Experimental results

formula, source, birefringence
"CaSO4(H2O)2 (C2/c, at 589 nm, gypsum)", measured, 0.01
"CaAl2Si7O18(H2O)7 (at 589 nm, stilbite)", measured, 0.01
CdS, measured, 0.03
"CaSiO3 (at 589 nm, pseudowollastonite (α, high-temperature))", measured, 0.044
"Li(N2H5)SO4 (Pna21, at 551 nm, orthorhombic, n_c - n_b, 298 K)", measured, 0.006
"AlO(OH) (Cmcm, at 589 nm, boehmite)", measured, 0.013
"KAlSi2O6 (leucite, approximate, tetragonal form)", measured, 0.001
"SiO2 (at 3390 nm, quartz)", measured, 0.0065
"SnO2 (cassiterite, natural gem)", measured, 0.1
CaTiSiO5 (titanite (sphene)), measured, 0.13
"Ca5(SiO4)2(CO3) (at 589 nm, spurrite)", measured, 0.04
K2Mg(SO4)2(H2O)6 (picromerite), measured, 0.015
"LiTaO3 (at 589 nm, trigonal)", measured, 0.006
"NaAlSi2O6 (C2/c, jadeite, approximate maximum, ideal composition)", measured, 0.012
"SiO2 (at 589 nm, quartz, amethyst, rose and smoky varieties)", measured, 0.009
"KAlSi3O8 (at 589 nm, sanidine)", measured, 0.007